Task: give the experimental result for Sm(NO3)3(H2O)6.
Answer: melting point 68 °C

Task: give the experimental result for InAs3Se3 (congruent).
Answer: melting point 800 °C

Task: give the experimental result for BF3.
Answer: melting point -128 °C

Task: give the experimental result for Fe0.95O.
Answer: melting point 1360 °C